Values from experiment

As measured, AgTlI2 (I4/mcm, powder, tetragonal) is found to have a unit cell of a = 8.34 Å, c = 7.66 Å.

As measured, Pr2O3 (P-3m1, A-type (hexagonal La2O3 type)) is found to have a unit cell of a = 3.85 Å, c = 6 Å.

As measured, Yb2O3 (B-type) is found to have a unit cell of a = 13.73 Å, b = 3.425 Å, c = 8.452 Å.

Sr (P63/mmc, β, hcp (A3), 521 K) was studied experimentally, and its unit cell equals a = 4.32 Å, c = 7.06 Å.

As measured, YbRu3B2 (P6/mmm, hexagonal CeCo3B2 type) is found to have a unit cell of a = 5.464 Å.

As measured, Cu2ZnSnS4 (tetragonal) is found to have a unit cell of a = 5.421 Å.

As measured, LiZnNbO4 (tetragonally distorted spinel) is found to have a unit cell of a = 6.098 Å.

As measured, Rb2NpF6 (orthorhombic) is found to have a unit cell of a = 6.986 Å, b = 12.068 Å, c = 7.628 Å.

As measured, Pb(Ni0.3333Sb0.6667)0.02(Zr0.52Ti0.48)0.98O3 (powder, tetragonal perovskite, calcined powder, coexisting rhombohedral phase) is found to have a unit cell of a = 4.036 Å, c = 4.121 Å.

As measured, LiMgP (fluorite) is found to have a unit cell of a = 6.02 Å.

Cs4Pb4(NH3)5 was studied experimentally, and its unit cell equals a = 9.415 Å, b = 27.19 Å, c = 8.143 Å.

La2CaBa2Cu5O11.75 (P4/mmm, ceramic, tetragonal La-123 type, 298 K) was studied experimentally, and its unit cell equals a = 3.869 Å, c = 11.641 Å.

NbS3 (high-pressure form) was studied experimentally, and its unit cell equals a = 9.68 Å, b = 3.37 Å, c = 14.83 Å.

As measured, NiRh2S4 (Fd-3m, spinel, impure sample) is found to have a unit cell of a = 9.64 Å.

Mg1.1Si1.61O6H2.66 (P-31m, phase D) was studied experimentally, and its unit cell equals a = 4.77 Å, c = 4.341 Å.

Yb (Im-3m, γ (bcc), high-temperature phase, above 795 C) was studied experimentally, and its unit cell equals a = 4.44 Å.